Experiments find that Pb0.99Ti0.99Mn0.01O2.99 (ceramic, tetragonal perovskite, 97.4% dense) has a Poisson's ratio of 0.22.

Experiment gives Al2O3 (ceramic, 99% alumina substrate) a Poisson's ratio of 0.2.

Experiment gives TiO2 (P42/mnm, rutile) a Poisson's ratio of 0.28.

Experiment gives LiIO3 (hexagonal, Hill average of measured adiabatic single-crystal elastic constants, 298 K) a Poisson's ratio of 0.247.